compound & method & Vickers hardness [kgf/mm²] \\
\hline
Al0.3CoCrFeNiMn0.3 (polycrystal, induction-melted) & experiment & 156 \\
ZrO2 (fused zirconia) & experiment & 1500 \\
Ti (298 K) & experiment & 200 \\
Al2O3 (γ) & experiment & 2000 \\
TaN (hexagonal) & experiment & 1220 \\
Mo2C (P63/mmc, β, Fe2N type) & experiment & 1499 \\
FeB (film, layer on 0.07% C steel, non-electrolysis boriding at 950 C, microhardness) & experiment & 1950 \\
MnS (Fm-3m, NaCl type, 298 K) & experiment & 145 \\
NbSi2 (hexagonal, microhardness, 50 g load) & experiment & 1050 \\
Th (fcc, purified by electrotransport) & experiment & 27 \\
Pb (fcc, annealed) & experiment & 4 \\
PuRu2 (Fd-3m, Cu2Mg type) & experiment & 390 \\
Gd (P63/mmc, polycrystal, α, close-packed hexagonal) & experiment & 37 \\
ZrB2 (film, plasma-sprayed coating, 0.1 kgf load, depends strongly on spraying conditions) & experiment & 965 \\
Ni (polycrystal, recrystallised, HV 10) & experiment & 80 \\
Pb16Sb18S43 (50 g load, natural As-bearing mineral) & experiment & 154 \\
Ce & experiment & 22 \\
WSi2 (HV 0.10 (0.1 kgf load)) & experiment & 1200 \\
Ag (298 K) & experiment & 35 \\
FeS (P-62c, troilite, 100 g load) & experiment & 250 \\
ZrC (cubic) & experiment & 2600 \\
CdTe & experiment & 43.5 \\
Fe75P10C15 (amorphous, melt-spun wire) & experiment & 895 \\
Bi2Te2S (tetradymite, 30 g load, mean of natural mineral grains) & experiment & 32.9 \\